Laboratory data

## Si (for O)
Lab-measured results
diffusion prefactor D0: 0.21 cm²/s

## Te (for Sb, along c, 551 to 647 K)
Lab-measured results
diffusion prefactor D0: 0.046 cm²/s

## Co (ferromagnetic and paramagnetic ranges, for C, 1073 to 1673 K)
Lab-measured results
diffusion prefactor D0: 0.31 cm²/s

## Mn0.206Ti0.794 (polycrystal, for Ti, 1083 to 1523 K)
Lab-measured results
diffusion prefactor D0: 0.55 cm²/s

## Cu (polycrystal, for Cu, 1073 to 1313 K)
Lab-measured results
diffusion prefactor D0: 0.43 cm²/s

## GaAs (for Mg)
Lab-measured results
diffusion prefactor D0: 0.026 cm²/s

## ZrSiO4 (zircon, for Pb)
Lab-measured results
diffusion prefactor D0: 780 cm²/s

## Al (for Cu)
Lab-measured results
diffusion prefactor D0: 0.65 cm²/s

## Sn (tetragonal, for Ni, along a)
Lab-measured results
diffusion prefactor D0: 0.019 cm²/s

## Si (interstitial diffusion, intrinsic Si, for Co, 973 to 1373 K)
Lab-measured results
diffusion prefactor D0: 0.0009 cm²/s

## Ti (polycrystal, β, second of two listed Arrhenius terms, for Co, 1173 to 1873 K)
Lab-measured results
diffusion prefactor D0: 2 cm²/s

## KI (Fm-3m, NaCl type, for I, 733 to 953 K)
Lab-measured results
diffusion prefactor D0: 0.0012 cm²/s

## Mo (for H, 1173 to 1773 K)
Lab-measured results
diffusion prefactor D0: 0.01 cm²/s

## KBr (for Br, 753 to 993 K)
Lab-measured results
diffusion prefactor D0: 0.02 cm²/s

## Co0.6Ga0.4 (polycrystal, for Co)
Lab-measured results
diffusion prefactor D0: 69 cm²/s